Reported measurements

- Co2Al9 (P21/c, Co2Al9 type, for Co-Al): bond length (measured) 2.375 Å
- (H3O)2SO4 (C2/c, S(2)-O(6), for S-O, 83 K): bond length (measured) 1.488 Å
- MgS (for Mg-S): bond length (measured) 2.596 Å
- PbBi2S4 (galenobismuthite, shortest of several Bi-S distances, for Bi-S): bond length (measured) 2.63 Å
- NaAlSi2O6 (jadeite, mean of SiO4 tetrahedron, for Si-O): bond length (measured) 1.625 Å
- Pd80Ge20 (amorphous, for Pd-Pd): bond length (measured) 2.81 Å
- FeSiF6(H2O)6 (R-3m, for Si-F): bond length (measured) 1.706 Å
- H2O (P63/mmc, ice Ih, hydrogen-bonded O-O distance, for O-O, 273 K): bond length (measured) 2.765 Å
- BaS4(H2O)1 (central bond of S4 ion, for S-S): bond length (measured) 2.07 Å
- CaCO3 (R-3c, calcite, for Ca-O, 298 K): bond length (measured) 2.355 Å
- Ba (for Ba-Ba): bond length (measured) 4.34 Å
- LaMnO3 (orthorhombic perovskite, middle of three Jahn-Teller distorted distances, for Mn-O): bond length (measured) 1.96 Å
- CrCl2 (shortest Cr-X in Jahn-Teller elongated octahedron, for Cr-Cl): bond length (measured) 2.39 Å
- Dy (cph, for Dy-Dy): bond length (measured) 3.5 Å
- Fe90Zr10 (amorphous, annealed at 623 K, shorter of two fitted subshells, for Zr-Zr, 298 K): bond length (measured) 3.02 Å
- WO2 (monoclinic, shorter of two alternating W-W distances along chains, for W-W): bond length (measured) 2.48 Å
- Nd2(SO4)3(H2O)5 (C2/c, monoclinic C2/c, mean distance to water oxygens, for Nd-O): bond length (measured) 2.56 Å
- Co (for Co-Co): bond length (measured) 2.4967 Å
- PbTiO3 (tetragonal perovskite, shortest Ti-O distance, for Ti-O): bond length (measured) 1.78 Å
- Zn2Mo3O8 (averaged, within Mo3 triangular cluster, for Mo-Mo): bond length (measured) 2.524 Å
- In2HgS4 (Fd-3m, spinel, for In-S): bond length (measured) 2.58 Å
- K3Dy(PO4)2 (P21/m, shortest P-O bond, P1-O3, for P-O, 296 K): bond length (measured) 1.514 Å
- SiC (α, for Si-C): bond length (measured) 1.9 Å
- CaCO3 (Pnma, aragonite, shortest of nine Ca-O distances, for Ca-O): bond length (measured) 2.414 Å
- KrF2 (solid, intramolecular bond in molecular crystal, for Kr-F): bond length (measured) 1.894 Å
- Dy (P63/mmc, hcp, for Dy-Dy): bond length (measured) 3.5 Å
- MgNd2TiO6 (P21/c, powder, monoclinic perovskite, shortest of three distances, for Mg-O): bond length (measured) 2.051 Å
- FeF3 (for Fe-F): bond length (measured) 1.9 Å
- Pu5Ru3 (I4/mcm, W5Si3 type, for Pu-Ru): bond length (measured) 2.79 Å
- RhP3 (Im-3, skutterudite, longer edge of anion ring, for P-P, 298 K): bond length (measured) 2.32 Å
- Cu0.284Cr0.656Fe2.060O4 (Fd-3m, powder, spinel, mean over mixed cations on octahedral B site, for B-O, 298 K): bond length (measured) 2.058 Å
- KF (for K-F): bond length (measured) 2.673 Å